Values from experiment

Experiment gives K2MoOS3(KCl) (at 660 nm, along a, 298 K) a refractive index of 1.875.
Experiments find that MgO (Fm-3m, at 486 nm, periclase, rock-salt) has a refractive index of 1.7475.
Experiments find that Cs2Zn(SO4)2(H2O)6 (at 434 nm, middle principal value) has a refractive index of 1.5151.
Experiments find that Na2Fe5Si8O22(OH)2 (at 589 nm, riebeckite, middle principal value) has a refractive index of 1.695.